Co (at 5000 nm) was studied experimentally, and its reflectance equals 92.9 %. As measured, Fe (at 550 nm) is found to have a reflectance of 58 %. As measured, CuSbS2 (Pnma, at 640 nm, chalcostibite, R2, natural mineral) is found to have a reflectance of 38.4 %. Cu6PbO8 (at 546 nm, murdochite) was studied experimentally, and its reflectance equals 17 %. TlAg2Au3Sb10S10 (at 580 nm, criddleite, R1, lower reflectance of anisotropic section) was studied experimentally, and its reflectance equals 35.6 %. Pb3Bi2S6 (at 700 nm, xilingolite, R2, higher of two polarised values) was studied experimentally, and its reflectance equals 41.2 %. As measured, AgPbSbS3 (P21/c, at 700 nm, freieslebenite, R2, higher reflectance of anisotropic section) is found to have a reflectance of 38.3 %. Cr (at 600 nm, 25 deg incidence, bright metal surface, 298 K) was studied experimentally, and its reflectance equals 63 %. SiO2 (at 250 nm, 298 K) was studied experimentally, and its reflectance equals 6 %. V (at 700 nm) was studied experimentally, and its reflectance equals 59 %. As measured, Ta (at 600 nm) is found to have a reflectance of 45 %. InSb (at 206.6 nm, calculated from measured dielectric constants) was studied experimentally, and its reflectance equals 57.2 %.